Measured properties

As measured, KCl (Fm-3m, NaCl type) is found to have a zone-centre TO phonon of 142 cm⁻¹.
LiF (300 K) was studied experimentally, and its zone-centre TO phonon equals 308 cm⁻¹.
Si (substrate under MoO3 film) was studied experimentally, and its zone-centre TO phonon equals 520 cm⁻¹.
As measured, Si (Fd-3m, diamond) is found to have a zone-centre TO phonon of 520 cm⁻¹.
CdTe was studied experimentally, and its zone-centre TO phonon equals 150 cm⁻¹.
CuCl (40 K) was studied experimentally, and its zone-centre TO phonon equals 158 cm⁻¹.
As measured, NaCl (Fm-3m, NaCl type) is found to have a zone-centre TO phonon of 164 cm⁻¹.
As measured, CsBr (Pm-3m, film, CsCl structure, 90 K) is found to have a zone-centre TO phonon of 78 cm⁻¹.
CdTe (F-43m, zincblende, 300 K) was studied experimentally, and its zone-centre TO phonon equals 143 cm⁻¹.
NH4Br (solid) was studied experimentally, and its zone-centre TO phonon equals 144 cm⁻¹.
As measured, BeO (P63mc, wurtzite, E1) is found to have a zone-centre TO phonon of 725 cm⁻¹.
AlN (P63mc, wurtzite, E1) was studied experimentally, and its zone-centre TO phonon equals 667.2 cm⁻¹.